[experimental] AgBr (6-coordinated, for Ag-Br): bond length = 2.88 Å
[experimental] CaAl2Si2O8 (anorthite, mean of four bonds, tetrahedral Al site 00i0, for Al-O): bond length = 1.75 Å
[experimental] Pd3(PS4)2 (P-3m1, trigonal, for Pd-S): bond length = 2.32 Å
[experimental] CoO (for Co-O): bond length = 2.134 Å
[experimental] Nb3Br8 (R-3m, β, within Nb3 triangle, for Nb-Nb): bond length = 2.88 Å
[experimental] Gd2O3 (Mn2O3 type, mean M-O distance, six-coordinate metal, for Gd-O): bond length = 2.3 Å
[experimental] Na2Cd2P6O18(H2O)14 (P-1, mean over NaO6 octahedra, for Na-O): bond length = 2.45 Å
[experimental] K2SeBr6 (powder, for Se-Br): bond length = 2.54 Å
[experimental] Ga0.47In0.53As (for Ga-As): bond length = 2.47 Å
[experimental] OsCl4 (ZrCl4 type, shortest of the inequivalent bonds, for Os-Cl): bond length = 2.261 Å
[experimental] NaCl (six-coordinate structure, for Na-Cl): bond length = 2.81 Å
[experimental] RbPaF6 (Cmce, orthorhombic, non-bridging fluorines, for Pa-F): bond length = 2.08 Å
[experimental] Sr9Ca(PO4)6Cl2 (P63/m, chlorapatite, Eu2+-doped, Sr(II) site, shortest of six, for Sr-O): bond length = 2.44 Å
[experimental] YCrB4 (Pbam, YCrB4 type, for B-B): bond length = 1.66 Å
[experimental] NiF2 (P42/mnm, rutile, the other two bonds, for Ni-F): bond length = 1.986 Å
[experimental] CaMg(CO3)2 (R-3, dolomite, for Mg-O): bond length = 2.095 Å